ZrB is a metal, with no bandgap.

The bandgap of LaB4 is 0 eV, as it is metallic.